Reported measurements

In the laboratory, Fe2O3 (hematite, visible light) shows a reflectance of 26 %.